La0.8Ca0.2MnO3 (powder, orthorhombic perovskite) by measurement -> unit cell a = 5.482 Å, b = 7.737 Å, c = 5.483 Å